Laboratory data

## GdFeO3 (Pnma, orthorhombic Pbnm perovskite, spin-induced, zero magnetic field, approximate, 2 K)
Experimental results
spontaneous polarisation: 0.12 μC/cm²

## BaTiO3 (298 K)
Experimental results
spontaneous polarisation: 25 μC/cm²

## PbTiO3 (along c)
Experimental results
spontaneous polarisation: 75 μC/cm²

## LiNbO3 (R3c, along c)
Experimental results
spontaneous polarisation: 71 μC/cm²

## BiFeO3 (film, rhombohedrally distorted perovskite, remanent polarisation, approximate, epitaxial film)
Experimental results
spontaneous polarisation: 100 μC/cm²

## Sr0.5Ba0.5Nb2O6
Experimental results
spontaneous polarisation: 27 μC/cm²

## K2SeO4 (80 K)
Experimental results
spontaneous polarisation: 0.065 μC/cm²

## KH2PO4
Experimental results
spontaneous polarisation: 4.8 μC/cm²

## BaTiO3 (at the Curie temperature, 403 K)
Experimental results
spontaneous polarisation: 19 μC/cm²

## BaTiO3 (near the Curie point)
Experimental results
spontaneous polarisation: 20 μC/cm²

## Bi4Ti3O12 (along a)
Experimental results
spontaneous polarisation: 50 μC/cm²

## Sr2.5Ba2.5Nb10O30 (298 K)
Experimental results
spontaneous polarisation: 25 μC/cm²